ZrN (1273 K) by measurement -> thermal conductivity 23 W/(m K)
Ir (at STP) by measurement -> thermal conductivity 147 W/(m K)
Hf (1000 K) by measurement -> thermal conductivity 20.7 W/(m K)
Cu (298 K) by measurement -> thermal conductivity 425 W/(m K)
PbS (lattice part, n-type, 1% Sb-doped, 923 K) by measurement -> thermal conductivity 1.07 W/(m K)
TiN (ceramic, cubic, 400 K) by measurement -> thermal conductivity 24 W/(m K)
BeO (ceramic) by measurement -> thermal conductivity 227 W/(m K)
BeO (ceramic, sintered substrate) by measurement -> thermal conductivity 260 W/(m K)
FeTiO3 (R-3, ilmenite, approximate) by measurement -> thermal conductivity 2.8 W/(m K)
Cu (298 K) by measurement -> thermal conductivity 377 W/(m K)
MgO (periclase, 773 K) by measurement -> thermal conductivity 13.4 W/(m K)
ZrO2 (ceramic, 1773 K) by measurement -> thermal conductivity 2.5 W/(m K)
Ti0.915Nb0.085O2 (I41/amd, film, anatase, 300 nm polycrystalline sputtered film, through-thickness, electrical conductivity 1.9e5 S/m) by measurement -> thermal conductivity 4.6 W/(m K)
Gd1.8Yb0.2Zr2O7 (lowest value reached) by measurement -> thermal conductivity 0.92 W/(m K)
Si3N4 (ceramic, fully dense, pressureless sintered after nitridation (NPS), 298 K) by measurement -> thermal conductivity 20 W/(m K)
MgO (magnesia, 298 K) by measurement -> thermal conductivity 37 W/(m K)
ZrSiO4 (I41/amd, zircon, single value quoted for the whole temperature range, 363 to 1773 K) by measurement -> thermal conductivity 3.46 W/(m K)
S (α-S, at STP) by measurement -> thermal conductivity 0.269 W/(m K)
Al2O3 (ceramic, alumina thin-film substrate, 298 K) by measurement -> thermal conductivity 36.7 W/(m K)
Al (99.996% pure, 298 K) by measurement -> thermal conductivity 238 W/(m K)
Ir (298 K) by measurement -> thermal conductivity 150 W/(m K)
UO2 (approximate value, 1273 K) by measurement -> thermal conductivity 3.4 W/(m K)
Ru (close-packed hexagonal) by measurement -> thermal conductivity 105 W/(m K)
Be (473 K) by measurement -> thermal conductivity 140 W/(m K)
CoAs3 (Im-3, skutterudite, lattice part, approximate) by measurement -> thermal conductivity 14 W/(m K)
TiN (film, CVD coating on cemented carbide) by measurement -> thermal conductivity 29.3 W/(m K)
Al (99% pure, 293 K) by measurement -> thermal conductivity 209 W/(m K)
W (Im-3m, bcc) by measurement -> thermal conductivity 162 W/(m K)
Al2O3 (R-3c, ceramic, corundum, brick, density 3.75 g/cm3, not fully dense, 873 K) by measurement -> thermal conductivity 6.513 W/(m K)
Ba2Ti9O20 (ceramic) by measurement -> thermal conductivity 2.1 W/(m K)
PbTe0.75Se0.25 (lattice part, 300 K) by measurement -> thermal conductivity 1.25 W/(m K)
Ge (n-type doped, bare substrate, 260 K) by measurement -> thermal conductivity 74.7 W/(m K)